What is the band gap of TaGe1.5Si0.5? It has none, as it is a metal.

CeNi₂Ge₂ has a band gap of 0 eV. It is a metal.